When Ho (P63/mmc, hcp, 300 K) is measured, the elastic constant C44 is 25.7 GPa. When Be (hexagonal, 293 K) is measured, the elastic constant C44 is 162.5 GPa. Researchers measured KBr (473 K) and found that its elastic constant C44 is 4.8 GPa. When InSb (F-43m, zincblende, 298 K) is measured, the elastic constant C44 is 30.18 GPa.